| composition | unit cell, experimental |
|---|---|
| BaSe (cubic) | a = 6.633 Å |
| BiOBr (P4/nmm, PbFCl type) | a = 3.916 Å, c = 8.077 Å |
| NH4Br (P-4b2, γ, tetragonal, 173 K) | c = 4.043 Å |
| Cu0.77WO3 (triclinic) | a = 5.85 Å, b = 6.65 Å, c = 4.88 Å |
| Si3N4 (α, hexagonal) | c = 5.6 Å |
| CaEr2S4 (orthorhombic) | a = 12.87 Å, b = 13.01 Å, c = 3.85 Å |
| Ni (film, brush-plated nickel, from (200) reflection) | a = 3.525 Å |
| Gd2S3 (α (orthorhombic)) | a = 7.338 Å, c = 3.932 Å |
| NaCN(H2O)2 (150 K) | a = 5.968 Å, b = 10.508 Å, c = 6.572 Å |
| Mo2B5 (rhombohedral, hexagonal axes) | a = 3.011 Å, c = 20.93 Å |
| LiBH4 (orthorhombic, 298 K) | c = 6.798 Å |
| Hg2GeSe4 (low-temperature tetragonal, 150 K) | a = 5.674 Å, c = 11.249 Å |